Measured properties

Q: What superconducting temperature has been measured for UPt3?
A: 0.54 K.

Task: give the experimental result for (Hg0.6Tl0.4)2Ba2Ca3Cu4O12 (I4/mmm, highest Tc).
Answer: superconducting temperature 114 K

Q: What superconducting temperature has been measured for Zr0.86Rh0.14 (solid solution)?
A: 11 K.

Task: give the experimental result for LaFeOP.
Answer: superconducting temperature 6 K